Laboratory data

CsAlSi2O6 (pollucite, 2p, natural mineral, for Si) | measured | core-level binding energy 102.8 eV
Ge (3d5/2, for Ge) | measured | core-level binding energy 29.2 eV
TiN (Ti 2p3/2, C 1s = 284.6 eV, in TiN+BN heated at 1000 °C, for Ti) | measured | core-level binding energy 455.5 eV
NaCuO2 (2p, relative to highest occupied level, for Cu) | measured | core-level binding energy 932.7 eV
Ga2Te3 (2p1/2, for Ga) | measured | core-level binding energy 1144.7 eV
Ag2S (3d5/2, for Ag) | measured | core-level binding energy 368.2 eV
SiC (F-43m, film, (111) face, 3C, C 1s, bulk SiC peak, after 1125 C anneal, for C) | measured | core-level binding energy 283 eV
SnS2 (Sn 3d5/2, Sn4+, surface-cleaned, for Sn) | measured | core-level binding energy 486.45 eV
Cs7O (5p3/2, Cs outside clusters, for Cs) | measured | core-level binding energy 12.2 eV
BaCO3 (C 1s, carbonate secondary phase on (Ba,Sr)TiO3 powder, Au-calibrated, for C) | measured | core-level binding energy 288.45 eV
La0.5Ca0.5MnO3 (3p, Mn4+ component, for Mn) | measured | core-level binding energy 49.4 eV
Cr (3s, relative to Fermi level, for Cr) | measured | core-level binding energy 74.2 eV
In2O3 (3d5/2, for In) | measured | core-level binding energy 444.7 eV
Bi0.9Ho0.1FeO3 (film, 2p3/2, fitted Fe2+ component, for Fe, 298 K) | measured | core-level binding energy 710.29 eV
Sc2O3 (Sc 2p3/2, for Sc) | measured | core-level binding energy 402.8 eV
CaF2 (2p3/2, for Ca) | measured | core-level binding energy 347.9 eV
YFe2H (3d5/2, relative to Fermi level, for Y) | measured | core-level binding energy 156.2 eV
Ce (N3, for Ce) | measured | core-level binding energy 208 eV
ZnO (P63mc, film, wurtzite, Zn 2p1/2, for Zn) | measured | core-level binding energy 1044.3 eV
WO2 (film, 4f7/2, in passive film on Ni superalloy, for W) | measured | core-level binding energy 33.8 eV
Ag (3p1/2, for Ag) | measured | core-level binding energy 603.8 eV
VOSO4 (V 2p3/2, for V) | measured | core-level binding energy 515.9 eV
Tl (4d3/2, for Tl) | measured | core-level binding energy 405.7 eV
LiMnO2 (layered, 2p3/2, Mn3+, for Mn) | measured | core-level binding energy 641.5 eV
La (3p3/2, for La) | measured | core-level binding energy 1128 eV
Nb2O5 (O 1s, average of database entries, for O) | measured | core-level binding energy 530.4 eV
As2O3 (3d, for As) | measured | core-level binding energy 44.4 eV
W (4f7/2, for W) | measured | core-level binding energy 31.5 eV
As (3d, for As) | measured | core-level binding energy 42.05 eV
Tl2CaBa2Cu2O8 (ceramic, 2p1/2, C1s at 285.0 eV, sample about 80% this phase, for Cu) | measured | core-level binding energy 952.7 eV
YBa2Cu3O7 (O 1s, for O) | measured | core-level binding energy 528.2 eV
TiO2 (2p1/2, for Ti) | measured | core-level binding energy 464.2 eV